[experimental] Ni3Fe (Pm-3m, ordered Cu3Au type, atomically ordered, 298 K): magnetic anisotropy constant = -0.0025 MJ/m³